HAl(UO2)4(PO4)4(H2O)16 (sabugalite, tetragonal) | experimental | unit cell a = 6.96 Å
PrOOH (monoclinic) | experimental | unit cell a = 6.287 Å, b = 3.861 Å, c = 4.397 Å
Tm4Ir7Ge6 (Im-3m, U4Re7Si6 type) | experimental | unit cell a = 8.273 Å
Li1.06Ni0.5Co0.2Mn0.3O2 (R-3m, powder, synthesised at 800 C) | experimental | unit cell a = 2.868 Å, c = 14.232 Å
Ti2AlN0.82 (H phase) | experimental | unit cell a = 2.987 Å, c = 13.622 Å
Bi (hexagonal axes) | experimental | unit cell a = 4.55 Å
Ba3Si6O12N2 (P-3) | experimental | unit cell a = 7.5 Å, c = 6.5 Å
Gd2Fe14BH4.4 (P42/mnm, 298 K) | experimental | unit cell a = 8.862 Å, c = 12.18 Å